Experimental results

Experiments find that NaCl (for Cl, 903 to 1073 K) has a diffusion prefactor D0 of 110 cm²/s.